Researchers measured ZnLu2S4 (olivine type, along b) and found that its unit cell is b = 7.685 Å. Researchers measured KF (Fm-3m, cubic NaCl) and found that its unit cell is a = 5.348 Å. Researchers measured W (bcc, 293 K) and found that its unit cell is a = 3.158 Å. Researchers measured Ca3Mn1.5Al0.5(SiO4)2(OH)4 (I41/acd, henritermierite) and found that its unit cell is a = 12.39 Å, c = 11.91 Å. Researchers measured Se (α, mP32, 298 K) and found that its unit cell is a = 9.054 Å, b = 9.083 Å. When Ni2PSn (Ni2PSn type, annealed at 700 °C, in Ni-P-Sn multiphase sample) is measured, the unit cell is b = 3.591 Å. Researchers measured CrOOH (R-3m, grimaldiite) and found that its unit cell is a = 2.984 Å, c = 13.4 Å. When ErSb (Fm-3m, NaCl type) is measured, the unit cell is a = 6.106 Å. Researchers measured Al5Ni2Zr (tetragonal) and found that its unit cell is c = 14.41 Å. When S (S6·S10 (monoclinic)) is measured, the unit cell is a = 19.541 Å, b = 9.431 Å, c = 8.831 Å. Researchers measured TlClO3 (R3m, KBrO3 type) and found that its unit cell is a = 6.061 Å, c = 8.149 Å. When IrGe (MnP type (B31), Pbnm setting) is measured, the unit cell is a = 6.281 Å, b = 5.611 Å, c = 3.49 Å. When FeTiH is measured, the unit cell is b = 4.522 Å. When KTiOAsO4 is measured, the unit cell is b = 6.56 Å. When Ba(Zn0.33Nb0.67)O3 (perovskite) is measured, the unit cell is a = 4.094 Å. When Er (hexagonal) is measured, the unit cell is a = 3.56 Å, c = 5.595 Å.